Experimental results

Experiments find that Au0.525Cd0.475 (for Au, 623 to 873 K) has an activation energy of diffusion of 28.1 kcal/mol. Experiment gives Ni0.5073Ga0.4927 (polycrystal, for Ni, 1083 to 1384 K) an activation energy of diffusion of 39.8 kcal/mol. Experiments find that Fe0.943Al0.057 (polycrystal, for Fe, 1123 to 1458 K) has an activation energy of diffusion of 58.7 kcal/mol. Experiments find that Pb (alloy initially 2 at% Sn, for Sn, 518 to 558 K) has an activation energy of diffusion of 26.2 kcal/mol. Experiment gives Ag (for Cd, 773 to 1173 K) an activation energy of diffusion of 41.69 kcal/mol. Experiment gives Co0.80Cr0.20 (for Co) an activation energy of diffusion of 103 kcal/mol. Experiment gives Co0.043Ni0.957 (polycrystal, contains 0.1-0.2% Mg, for Co, 1483 to 1643 K) an activation energy of diffusion of 62.4 kcal/mol. Experiments find that GaAs (F-43m, zinc blende, for Li, 523 to 773 K) has an activation energy of diffusion of 23.1 kcal/mol. Experiment gives Ti (polycrystal, beta, high-energy term of two-exponential fit, for Ti, 1173 to 1813 K) an activation energy of diffusion of 60 kcal/mol. Experiments find that Ti (β, for O, 1180 to 1303 K) has an activation energy of diffusion of 36 kcal/mol. Experiments find that SnO2 (for Sn) has an activation energy of diffusion of 126 kcal/mol. Experiment gives Ag0.562Mg0.438 (Pm-3m, B2, for Ag, 823 to 973 K) an activation energy of diffusion of 38.3 kcal/mol. Experiment gives NiO (Fm-3m, rock-salt, in CO2, for Ni, 1453 to 2033 K) an activation energy of diffusion of 62.7 kcal/mol. Experiments find that Zn (for Zn, along c, 573 to 673 K) has an activation energy of diffusion of 21.7 kcal/mol. Experiments find that H2S (Phase I, for H2S) has an activation energy of diffusion of 7.4 kcal/mol. Experiment gives Fe (Im-3m, α, δ, ferromagnetic state, for Ni, 873 to 953 K) an activation energy of diffusion of 58.7 kcal/mol. Experiment gives Au (polycrystal, for Co, 975 to 1221 K) an activation energy of diffusion of 41.6 kcal/mol. Experiment gives Ti0.95Nb0.05 (for Fe, 1123 to 1523 K) an activation energy of diffusion of 33.1 kcal/mol. Experiment gives U (polycrystal, gamma, for Fe, 1060 to 1263 K) an activation energy of diffusion of 12 kcal/mol. Experiments find that Bi2Te3 (C33, for Ag, along c, 573 to 773 K) has an activation energy of diffusion of 27 kcal/mol. Experiments find that Co0.9478Mn0.0522 (polycrystal, from 1141 K up to Tc, for Mn) has an activation energy of diffusion of 64.1 kcal/mol. Experiment gives W (for U, 2243 to 3003 K) an activation energy of diffusion of 93 kcal/mol. Experiment gives Ti (polycrystal, β, higher-energy term of two, for Ti, 1173 to 1813 K) an activation energy of diffusion of 60 kcal/mol. Experiment gives Fe (Im-3m, α, paramagnetic range, for Fe, 1082 to 1178 K) an activation energy of diffusion of 57.2 kcal/mol. Experiments find that Ag (infinite dilution, for Cu) has an activation energy of diffusion of 46.1 kcal/mol. Experiment gives PbI2 (for Pb) an activation energy of diffusion of 30 kcal/mol. Experiment gives Co (polycrystal, fcc, for Co, 1465 to 1570 K) an activation energy of diffusion of 62.2 kcal/mol. Experiments find that Fe (γ, 0.46 at% C, for C, 1198 to 1373 K) has an activation energy of diffusion of 37.46 kcal/mol. Experiments find that Ti (polycrystal, β, first of two Arrhenius terms, for Nb, 1273 to 1873 K) has an activation energy of diffusion of 39.3 kcal/mol. Experiment gives In (for In, along c, 317 to 417 K) an activation energy of diffusion of 18.7 kcal/mol. Experiment gives Au0.95Pt0.05 (intrinsic diffusion in a concentration gradient, for Au, 1198 to 1328 K) an activation energy of diffusion of 45.6 kcal/mol. Experiments find that Ni (polycrystal, for Pu, 1298 to 1398 K) has an activation energy of diffusion of 51 kcal/mol.